The gap is 0.65 eV for PdSSe and 1.44 eV for CuGaSe0.75Te1.25.